HgMg3 is metallic, so its energy gap is 0 eV.

K2Hg6S7 has a 1.51 eV energy gap.